Measured properties

Task: give the experimental result for SiC (P63mc, film, 4H, for Z1/2 centre (C vacancy related)).
Answer: defect level below the conduction band 0.63 eV

Task: give the experimental result for SiC (4H, acceptor, for V).
Answer: defect level below the conduction band 0.8 eV